Reported measurements

composition	refractive index (lab-measured)
LiF (at 540 nm)	1.38
GaAs (at 1360 nm)	3.4